Reported measurements

GaSb (F-43m, zinc blende) | measured | electron affinity 4.1 eV